Laboratory data

[measured] Ge (neutral donor, ionisation threshold, for Sb): defect level below the conduction band = 9.9 meV